Measured properties

- NOPtF6 (powder, cubic): unit cell (experimental) a = 10.135 Å
- CaSO4 (anhydrite, 299 K): unit cell (experimental) a = 6.991 Å, b = 6.996 Å, c = 6.238 Å
- Ni49.8Mn29.6Ga20.6 (14M martensite, pseudo-orthorhombic axes): unit cell (experimental) a = 6.22 Å, b = 5.79 Å, c = 5.46 Å
- Ru2Be3 (body-centred cubic): unit cell (experimental) a = 11.42 Å
- Ag0.82La3GeS7 (hexagonal, along a): unit cell (experimental) a = 10.406 Å
- ZnBr2(H2O)2: unit cell (experimental) a = 10.435 Å, b = 10.367 Å, c = 7.961 Å
- NbTe4 (orthorhombic, high-pressure modification): unit cell (experimental) a = 3.611 Å, b = 13.265 Å, c = 8.681 Å
- Pr1.5Sm0.5PbSi2S8 (trigonal): unit cell (experimental) a = 8.952 Å, c = 26.557 Å